Measured properties

PtCu (at 589 nm, rhombohedral mineral, R1 of anisotropic section) | experimental | reflectance 65.8 %
Ca2Al2SiO7 (at 589 nm, gehlenite) | experimental | reflectance 6.2 %
Fe2O3 (at 540 nm, hematite, maximum) | experimental | reflectance 31 %
NiAsS (at 400 nm, gersdorffite, natural mineral, mean of measurements, in air) | experimental | reflectance 45.7 %
PbCuAsS3 (Pmn21, at 640 nm, seligmannite, R1 polarisation) | experimental | reflectance 30.6 %
Ir (at 700 nm) | experimental | reflectance 84 %
Pd (Fm-3m, at 540 nm, natural mineral grain) | experimental | reflectance 67.8 %
Ni18Bi3AsS16 (at 650 nm, arsenohauchecornite, tetragonal, R1, lower of two polarised values) | experimental | reflectance 50.8 %
Fe (at 700 nm, mainly polished surfaces, 298 K) | experimental | reflectance 58.7 %
Cr (film, at 2000 nm) | experimental | reflectance 75.3 %
NiAsS (at 1000 nm, gersdorffite, natural mineral, mean of measurements, in air) | experimental | reflectance 48.4 %
Au (film, at 280 nm) | experimental | reflectance 37.8 %
FeS (at 589 nm, mackinawite, minimum of bireflectance, natural mineral) | experimental | reflectance 22 %
PbHgCu3BiSe5 (at 640 nm, petrovicite, R1, polished section) | experimental | reflectance 44.9 %
Au (at 589 nm, cubic, polished section in air) | experimental | reflectance 83.4 %
AgPbSbS3 (P21/c, at 400 nm, freieslebenite, R2, higher reflectance of anisotropic section) | experimental | reflectance 46.7 %
Mn (at 495.9 nm) | experimental | reflectance 55.9 %
Ag (film, at 10000 nm) | experimental | reflectance 98.9 %
Cu (at 1060 nm) | experimental | reflectance 98 %
Sn (I41/amd, at 400 nm, tetragonal, R2, lower of two polarisations) | experimental | reflectance 72.7 %
C (P63/mmc, at 700 nm, graphite, maximum) | experimental | reflectance 25 %
Ag (film, at 10000 nm, freshly evaporated) | experimental | reflectance 99.5 %
Cu (yellow light) | experimental | reflectance 73.2 %
Au (at 9000 nm) | experimental | reflectance 98 %